Reported measurements

- Fe0.562Ni0.438 (saturation flux density, 45 wt% Ni, 298 K): saturation magnetisation (lab-measured) 1.6 T
- Ni0.14Zn0.14Fe2.70O4 (film, spinel, 0.8 um spin-spray film on glass): saturation magnetisation (lab-measured) 0.601 T
- Ba3Co1.5Fe24.5O41 (Z-type hexagonal ferrite, 293 K): saturation magnetisation (lab-measured) 0.352 T
- Tb (0 K): saturation magnetisation (lab-measured) 3.409 T